Experiments find that Np (P4212, β) has a unit cell of a = 4.897 Å, c = 3.388 Å.

Experiments find that PaSb2 (P4/nmm, ZrSiS type) has a unit cell of a = 4.277 Å, c = 8.786 Å.

Experiment gives W2C (β', ε-Fe3N type) a unit cell of a = 2.996 Å, c = 4.72 Å.

Experiment gives Cu2CdSiSe4 (α, orthorhombic) a unit cell of a = 7.979 Å.

Experiment gives PbI2 (P-3m1, hexagonal, layered) a unit cell of a = 4.557 Å, c = 6.979 Å.

Experiments find that Ca(BH4)2 (powder, F2dd, 91 K) has a unit cell of a = 8.776 Å, b = 13.023 Å, c = 7.413 Å.

Experiments find that BeCu (Pm-3m, CsCl type, 298 K) has a unit cell of a = 2.7 Å.

Experiments find that (Sr0.8Ca0.2)0.9La0.1CuO2 (P4/mmm, ceramic, infinite-layer) has a unit cell of a = 3.921 Å, c = 3.365 Å.

Experiments find that KTaO3 (perovskite) has a unit cell of a = 3.989 Å.

Experiments find that Ni0.5Zn0.5Fe2O4 (Fd-3m, powder, spinel) has a unit cell of a = 8.395 Å.

Experiments find that Ta2O5 (pseudohexagonal) has a unit cell of a = 3.6 Å, c = 3.88 Å.

Experiment gives In2Se3 (R-3m, tetradymite type, 523 K) a unit cell of a = 4.05 Å.

Experiments find that PdO2 (P42/mnm, rutile) has a unit cell of a = 4.483 Å, c = 3.101 Å.

Experiments find that SrRh2Ge2 (I4/mmm, powder, ThCr2Si2 type) has a unit cell of a = 4.193 Å, c = 10.724 Å.

Experiment gives V8C7 (P4132) a unit cell of a = 8.335 Å.

Experiment gives Si3N4 (P31c, α) a unit cell of a = 7.753 Å, c = 5.617 Å.

Experiment gives Gd(Ti0.5Mo0.5)O4 (I41/a, scheelite) a unit cell of a = 5.123 Å, c = 11.236 Å.

Experiments find that AmN (Fm-3m, NaCl type) has a unit cell of a = 4.99 Å.

Experiment gives HfN (film, reactively evaporated on stainless steel at 550 C, 0.09 Pa) a unit cell of a = 4.527 Å.

Experiment gives Mg3Tb (Fm-3m, BiF3 type, Mg-rich composition, about 22 at.% Tb) a unit cell of a = 7.3 Å.

Experiments find that Sr(NO3)2 (cubic, G2_1 type) has a unit cell of a = 7.83 Å.

Experiment gives VO (Fm-3m, rock salt) a unit cell of a = 4.081 Å.

Experiments find that Fe (δ, cI2, high-temperature phase) has a unit cell of a = 2.932 Å.

Experiment gives KAl3(SO4)2(OH)6 (R-3m, alunite, synthesized at 450 C, 105% of stoichiometric water) a unit cell of a = 6.981 Å, c = 17.331 Å.

Experiments find that Li0.5Fe0.375V2.125O4 (spinel, slowly cooled) has a unit cell of a = 8.28 Å.

Experiment gives Ir4Ge5 (P-4c2, Ir4Ge5 type, tetragonal) a unit cell of a = 5.64 Å, c = 18.24 Å.

Experiments find that CaAl2Si2O8 (anorthite, 298 K) has a unit cell of a = 8.18 Å, b = 12.88 Å, c = 14.17 Å.

Experiments find that CoSbSe (marcasite type, 298 K) has a unit cell of a = 5.056 Å, b = 6.031 Å, c = 3.686 Å.

Experiment gives H2O (P63/mmc, ice Ih, 243 K) a unit cell of a = 4.511 Å, c = 7.346 Å.

Experiment gives Co2FeSi (Fm-3m, L2_1) a unit cell of a = 5.66 Å.

Experiments find that ReN0.43 (rocksalt-based) has a unit cell of a = 3.92 Å.

Experiments find that Ti (P63/mmc, A3 (hcp)) has a unit cell of a = 2.95 Å, c = 4.688 Å.